In the laboratory, MnBi (K1, 298 K) shows a magnetic anisotropy constant of 0.89 MJ/m³.
In the laboratory, Co0.8Fe2.2O4 (cubic, 298 K) shows a magnetic anisotropy constant of 0.29 MJ/m³.
In the laboratory, Mn0.61Zn0.35Fe2.04O4 (Fd-3m, spinel, 300 K) shows a magnetic anisotropy constant of 0.000332 MJ/m³.
In the laboratory, Mn0.61Zn0.35Fe2.04O4 (Fd-3m, spinel, 400 K) shows a magnetic anisotropy constant of 0.000141 MJ/m³.
In the laboratory, Mg0.5Fe2.5O4 (295 K) shows a magnetic anisotropy constant of -0.00575 MJ/m³.
According to lab measurements, Co17Gd2 (298 K) has a magnetic anisotropy constant of -0.5 MJ/m³.
In the laboratory, Mn3Ga (I4/mmm, D0_22, 298 K) shows a magnetic anisotropy constant of 1 MJ/m³.
In the laboratory, Ni49.7Mn29.3Ga21.0 (NM martensite, nominal ingot composition, actual varies along ingot; easy plane, hard axis) shows a magnetic anisotropy constant of -0.217 MJ/m³.
According to lab measurements, Co0.0371Mn0.722Fe2.234O4 (200 K) has a magnetic anisotropy constant of 0.03288 MJ/m³.
According to lab measurements, Mg0.75Fe2.25O4 (K1, 293 K) has a magnetic anisotropy constant of -0.0048 MJ/m³.
According to lab measurements, Fe (298 K) has a magnetic anisotropy constant of 0.0527 MJ/m³.
In the laboratory, Fe0.1Co0.4Ni0.5 (K1; composition in %, 293 K) shows a magnetic anisotropy constant of -0.0072 MJ/m³.
According to lab measurements, Ni50.0Mn29.0Ga21.0 (14M martensite, K_a of two constants, orthorhombic) has a magnetic anisotropy constant of 0.167 MJ/m³.
According to lab measurements, Ni (Fm-3m, fcc, 298 K) has a magnetic anisotropy constant of -0.0048 MJ/m³.
According to lab measurements, Fe2.69Ti0.31O4 (titanomagnetite, K1, 290 K) has a magnetic anisotropy constant of -0.0181 MJ/m³.
According to lab measurements, Zn0.61Fe2.39O4 (K1, 90 K) has a magnetic anisotropy constant of -0.0092 MJ/m³.
In the laboratory, Fe (K1, approximate) shows a magnetic anisotropy constant of 0.048 MJ/m³.
In the laboratory, Co (hexagonal, K1, 298 K) shows a magnetic anisotropy constant of 0.43 MJ/m³.
According to lab measurements, SmCo4B (K1, 4.2 K) has a magnetic anisotropy constant of 22.3 MJ/m³.
According to lab measurements, Sm2Fe17C2.2 (K1, 298 K) has a magnetic anisotropy constant of 7.4 MJ/m³.
In the laboratory, Fe2.69Ti0.31O4 (298 K) shows a magnetic anisotropy constant of -0.0181 MJ/m³.
According to lab measurements, Al0.21Fe2.80O4 (120 K) has a magnetic anisotropy constant of -0.01 MJ/m³.
In the laboratory, Fe3O4 (inverse spinel) shows a magnetic anisotropy constant of -0.011 MJ/m³.
In the laboratory, Mn2Ga (I4/mmm, film, D0_22, uniaxial Ku, on MgO (001), grown at 350 C, 300 K) shows a magnetic anisotropy constant of 2.35 MJ/m³.